- MgTiO3 (R-3, powder, geikielite, 1573 K): unit cell (experimental) a = 5.12 Å, c = 14.14 Å
- Na3O(CN) (Pm-3m, powder, anti-perovskite): unit cell (experimental) a = 4.56 Å
- Cd (hcp): unit cell (experimental) a = 2.99 Å, c = 5.62 Å
- SnS (film, herzenbergite, Sn/S ratio 1.03, made at 400 C, Pbnm setting): unit cell (experimental) a = 4.32 Å, b = 11.22 Å, c = 3.99 Å
- NbO (NaCl type with ordered vacancies, at 1:1 composition, vacancies on both sublattices): unit cell (experimental) a = 4.2 Å
- La0.8Ca0.2Cr0.87Co0.1Cu0.03O3 (powder, orthorhombic perovskite): unit cell (experimental) a = 5.48 Å, b = 7.77 Å, c = 5.51 Å
- LiIO3 (E2_3 type): unit cell (experimental) a = 5.48 Å, c = 5.17 Å
- Xe (Fm-3m, fcc, very low temperature): unit cell (experimental) a = 6.1 Å
- SrFBr (P4/nmm, PbFCl type): unit cell (experimental) a = 4.22 Å, c = 7.34 Å
- CdGa2Se4 (I-4): unit cell (experimental) a = 5.74 Å
- MnTe (NiAs type): unit cell (experimental) c = 6.7 Å
- YbGaZnO4 (R-3m, (1,1)-type): unit cell (experimental) c = 25.09 Å